{"formula": "Cs2Mo3O10 (K2Mo3O10 type)", "source": "measured", "unit cell": "a = 14.55 Å, b = 8.43 Å, c = 9.52 Å"}
{"formula": "Bi4Ti3O12 (orthorhombic Aurivillius, 298 K)", "source": "measured", "unit cell": "a = 5.41 Å, b = 5.448 Å, c = 32.84 Å"}
{"formula": "Mg1.6Fe0.8Ti0.6O4 (Fd-3m, polycrystal, spinel, quenched from 1200 C)", "source": "measured", "unit cell": "a = 8.415 Å"}
{"formula": "Cu2CdSiS4 (wurtz-stannite, 300 K)", "source": "measured", "unit cell": "a = 7.598 Å, b = 6.486 Å, c = 6.258 Å"}
{"formula": "Na2In2SiS6 (monoclinic)", "source": "measured", "unit cell": "a = 11.983 Å"}
{"formula": "NbGa3 (I4/mmm, TiAl3 type (DO22))", "source": "measured", "unit cell": "a = 3.79 Å"}
{"formula": "Cu2CdSiTe4 (tetragonal)", "source": "measured", "unit cell": "c = 11.802 Å"}
{"formula": "RbDy2Fe4As4O2 (I4/mmm, 12442)", "source": "measured", "unit cell": "a = 3.879 Å, c = 31.265 Å"}
{"formula": "LaCo12B6 (R-3m, SrNi12B6 type, 200 K)", "source": "measured", "unit cell": "a = 9.499 Å, c = 7.489 Å"}
{"formula": "TbP5O14 (monoclinic I)", "source": "measured", "unit cell": "a = 8.721 Å, b = 8.877 Å, c = 12.911 Å"}
{"formula": "Ni2SiMo12O40(H2O)31 (Fd-3m, cubic, structure type B)", "source": "measured", "unit cell": "a = 23.05 Å"}
{"formula": "PuGa3 (high-temperature, rhombohedral (hexagonal axes))", "source": "measured", "unit cell": "a = 6.178 Å, c = 28.031 Å"}